Laboratory data

InSb (at 413.3 nm, derived from ellipsometric optical constants, 300 K) by measurement -> reflectance 41.6 %
CuBiS2 (Pnma, at 700 nm, emplectite, R1, lower polarised reflectance) by measurement -> reflectance 38 %
Cu2S (chalcocite, approximate, visible light) by measurement -> reflectance 32 %
CsI (at 145800 nm, reststrahlen peak maximum, 298 K) by measurement -> reflectance 86 %
KCl (at 83000 nm, sylvite, residual-ray band) by measurement -> reflectance 37.5 %
CaCO3 (at 94000 nm, calcite, residual-ray band) by measurement -> reflectance 65.6 %
Au (film, at 280 nm) by measurement -> reflectance 37.8 %
FeAl2O4 (Fd-3m, at 650 nm, hercynite) by measurement -> reflectance 7.9 %